formula & method & effective paramagnetic moment [μB] \\
\hline
TmAu2In (Fm-3m, L2_1 (Heusler), for Tm) & experiment & 7.1 \\
Ho (P63/mmc, hcp, Curie-Weiss fit above 140 K, for Ho) & experiment & 11 \\
Er2Co3Si5 (for Er) & experiment & 9.6 \\
Cs2Cr(SO4)2(H2O)2 (violet form, antiferromagnetically coupled Cr pairs, for Cr, 90 K) & experiment & 0.48 \\
K2VF6 (trigonal, K2GeF6 type, for V, 295 K) & experiment & 2 \\
Tb (polycrystal, for Tb) & experiment & 9.8 \\
Sr3Ir2O7 (Curie-Weiss fit at 7 T, for Ir, in the basal plane) & experiment & 0.69 \\
GdSb (Fm-3m, NaCl type, for Gd) & experiment & 8.1 \\
Tm2PdSi3 (for Tm) & experiment & 7.3 \\
Gd5Si4 (orthorhombic, for Gd) & experiment & 8.1 \\
MnO (for Mn) & experiment & 6 \\
DyPdSn (Pnma, TiNiSi type, for Dy) & experiment & 11 \\